{"formula": "Fe (α, perfect lattice, no trapping, for H)", "source": "lab-measured", "activation energy of diffusion [kJ/mol]": 8}
{"formula": "Fe (for H)", "source": "lab-measured", "activation energy of diffusion [kJ/mol]": 5.6}
{"formula": "Ge (for Ni, 973 to 1148 K)", "source": "lab-measured", "activation energy of diffusion [kJ/mol]": 88}
{"formula": "Fe (α, chemical diffusion, solid solution range, for S, 1023 to 1173 K)", "source": "lab-measured", "activation energy of diffusion [kJ/mol]": 204.7}
{"formula": "Al (polycrystal, for Sn, 673 to 873 K)", "source": "lab-measured", "activation energy of diffusion [kJ/mol]": 119.3}
{"formula": "Ni (Fm-3m, fcc, for H)", "source": "lab-measured", "activation energy of diffusion [kJ/mol]": 39.4}
{"formula": "Au (polycrystal, for Ni)", "source": "lab-measured", "activation energy of diffusion [kJ/mol]": 192.6}
{"formula": "W (Im-3m, bcc, for W)", "source": "lab-measured", "activation energy of diffusion [kJ/mol]": 641}